Laboratory data

| composition | reflectance [%], experimental |
|---|---|
| As4S (at 700 nm, duranusite, R2, higher of two polarisations) | 29 |
| SiC ((0001) face, at 589.3 nm, in the basal plane) | 20.2 |
| Pt (at 206.6 nm) | 27.6 |
| Ag5Te3 (P6/mmm, at 580 nm, stützite, R1, polished section) | 40.6 |
| Cu5AgPbS4 (at 400 nm, furutobeite, R1 polarisation) | 35.7 |
| Al (at 1000 nm, 99.996% purity) | 95 |
| Ag (at 4370 nm) | 98.5 |
| Cu5FeS4 (at 625 nm, bornite, mean over measurements, unpolarised, polished ore) | 23 |